Laboratory data

| compound | effective paramagnetic moment [μB], experimental |
|---|---|
| ErAl1.97Ni0.03 (for Er) | 10.3 |
| UAl2 (for U) | 2.9 |
| IrO2 (Curie-Weiss fit with very large negative Weiss temperature, for Ir, 300 to 700 K) | 2.8 |
| KMnF3 (cubic perovskite, grown from KCl melt, fit above 100 K, for Mn) | 5.94 |
| DyBi (Fm-3m, NaCl type, for Dy) | 10.8 |
| Tb0.1Y0.9Ni2B2C (for Tb, along c) | 9.9 |
| Cs2NaPuCl6 (below 21 K, for Pu) | 0.97 |
| K2CaCo(NO2)6 (low spin, for Co) | 1.9 |
| Ho0.5Nd0.5Al2 (average over both rare-earth atoms) | 7.83 |
| TbH2.10 (for Tb) | 9.4 |
| YbFe4Sb12 (filled skutterudite, per formula unit (one Yb), Curie-Weiss fit above 100 K, Fe-Sb framework contribution not separated) | 3.09 |
| Cs2CoCl4 (Curie-Weiss fit with temperature-independent paramagnetism subtracted, for Co, 80 to 300 K) | 4.45 |